{"formula": "Pd(CN)2 (3d3/2, for Pd)", "source": "lab-measured", "core-level binding energy [eV]": 344.9}
{"formula": "Pr (5p, unsplit, for Pr)", "source": "lab-measured", "core-level binding energy [eV]": 23}
{"formula": "Mo0.9Re0.1S2 (3d5/2, Mo adjacent to a Re atom, for Mo)", "source": "lab-measured", "core-level binding energy [eV]": 229.2}
{"formula": "CdS (film, S 2p3/2, chemical bath deposited film containing some oxide and hydroxide, for S)", "source": "lab-measured", "core-level binding energy [eV]": 161.5}
{"formula": "Te (3s1/2, for Te)", "source": "lab-measured", "core-level binding energy [eV]": 1006}
{"formula": "LaMnO3 (powder, perovskite, O 1s, lattice oxygen component, for O)", "source": "lab-measured", "core-level binding energy [eV]": 529.4}
{"formula": "SrMnO3 (powder, hexagonal perovskite, O 1s, lattice oxygen component, for O)", "source": "lab-measured", "core-level binding energy [eV]": 528.1}
{"formula": "CaO (film, 2p3/2, for Ca)", "source": "lab-measured", "core-level binding energy [eV]": 346}
{"formula": "SiO2 (quartz, 2p, C 1s at 285.0 eV, under organosilane monolayer, for Si)", "source": "lab-measured", "core-level binding energy [eV]": 103.8}
{"formula": "Co (3p3/2, for Co)", "source": "lab-measured", "core-level binding energy [eV]": 58.9}
{"formula": "LaMnO3 (3p, Mn3+ component, for Mn)", "source": "lab-measured", "core-level binding energy [eV]": 48.3}
{"formula": "FeSO4 (1s, in transfer film on steel, for O)", "source": "lab-measured", "core-level binding energy [eV]": 532.4}
{"formula": "Bi2WO6 (powder, 4f7/2, C 1s at 284.8 eV, for W)", "source": "lab-measured", "core-level binding energy [eV]": 35.4}
{"formula": "Lu (3d3/2, for Lu)", "source": "lab-measured", "core-level binding energy [eV]": 1640}
{"formula": "HB (hydrogen boride sheets, B 1s, B-H-B bonding site, pristine sheets, for B)", "source": "lab-measured", "core-level binding energy [eV]": 187.5}
{"formula": "SrCO3 (powder, 3d5/2, for Sr)", "source": "lab-measured", "core-level binding energy [eV]": 133.4}